Na4SiO4 (monoclinic, 298 K) by measurement -> standard entropy 195.8 J/(mol K)